| composition | defect level above the valence band [eV], measured |
|---|---|
| C (Fd-3m, diamond, acceptor, synthetic crystals, for B) | 0.35 |
| Si (donor, substitutional Au, interstitial Fe, for Au-Fe pair) | 0.43 |
| Si (V is vanadium, for ZnV pair) | 0.29 |
| Si (electron-irradiated p-type Czochralski, for Ci-Oi pair) | 0.33 |
| Si (donor, interstitial Fe, substitutional In, for In-Fe pair) | 0.27 |
| ZnS (acceptor (-/0), substitutional on cation site, for Cr) | 2.48 |
| GaN (Ga-vacancy-related trap, for Ga vacancy) | 1.8 |
| SiC (R3m, 15R, acceptor, for Ga) | 0.3 |
| GaP (F-43m, acceptor, for Mg) | 0.06 |
| InP (for Zn) | 0.0464 |
| GaAs (F-43m, zincblende, acceptor, for Si) | 0.03 |
| Ge (acceptor, first level, for Ag) | 0.13 |
| CdTe (deep donor, Sn2+/3+ level, for Sn) | 0.8 |
| GaAs (acceptor, for Cu) | 0.145 |
| InAs (F-43m, zincblende, shallow acceptor, for Sn) | 0.01 |
| Ge (acceptor, for Au) | 0.62 |
| Si (donor, pair axis <100>, metastable, for Fe-Ga pair) | 0.14 |
| InP (single acceptor (0/-), for Fe) | 0.7 |
| Ge (donor level, substitutional, for Au) | 0.04 |
| GaN (one of four Zn-related levels, for Zn) | 1.2 |
| CdTe (acceptor, isolated vacancy, undoped p-type, for Cd vacancy) | 0.4 |
| GaAs (acceptor, deep, for Fe) | 0.52 |
| GaAs (p-type, grown from Ga-rich melt, for Ga antisite) | 0.077 |
| SiC (P63mc, 6H, acceptor, optical ionisation energy, for Al) | 0.257 |